Experimental results

| composition | Curie temperature [K], experimental |
|---|---|
| Cr2Se3 (monolayer, approximate, weak ferromagnetism, MBE-grown) | 200 |
| Gd3Fe5O12 (garnet) | 566 |